LaRu2P2 has no forbidden gap: it is a metal. For LaNi, the forbidden gap is zero.